Measured properties

[measured] AgBr (average over 0.6-1 mol% Pb2+, for Pb, 473 K): diffusion coefficient = 1e-08 cm²/s
[measured] Cu (for Zn, 1153 K): diffusion coefficient = 5.6e-10 cm²/s
[measured] Si (for O, 1429 K): diffusion coefficient = 2e-10 cm²/s
[measured] Co0.81Fe2.19O4 (self-diffusion, depends on oxygen pressure, for Co, 1353 K): diffusion coefficient = 2.7e-10 cm²/s
[measured] Ge (for B, 1123 K): diffusion coefficient = 1.3e-16 cm²/s
[measured] Nb0.90W0.10 (polycrystal, for W, 2680 K): diffusion coefficient = 2.38e-09 cm²/s
[measured] Fe (α, for Cu, 1073 K): diffusion coefficient = 1.1e-12 cm²/s
[measured] In (at 0.90 of melting temperature, for In): diffusion coefficient = 8e-11 cm²/s
[measured] Si (for P, 1473 K): diffusion coefficient = 2.5e-12 cm²/s
[measured] Zr (P63/mmc, α, random crystal orientation, for Ag, 1094 K): diffusion coefficient = 4e-12 cm²/s
[measured] Fe (from pure Sn, for Sn, 1373 K): diffusion coefficient = 7.6e-09 cm²/s
[measured] NiAl2O4 (spinel, average across growing product layer, derived from parabolic rate constant, thermal heating without irradiation, for Al, 1423 K): diffusion coefficient = 1e-14 cm²/s
[measured] GaAs (unmasked, Ga + 0.1% Zn source, surface Zn 2.7e18 cm-3, for Zn, 1273 K): diffusion coefficient = 2.9e-12 cm²/s
[measured] Pr2NiO4 (chemical diffusion coefficient, oxygen-hyperstoichiometric (4+delta), for O, 973 K): diffusion coefficient = 0.0003 cm²/s